According to lab measurements, Dy (P63/mmc, hcp, low temperature) has a saturation magnetisation of 3.84 T.
In the laboratory, Fe2O3 (R-3c, hematite (α), approximate, weak moment of canted antiferromagnet, 300 K) shows a saturation magnetisation of 0.0025 T.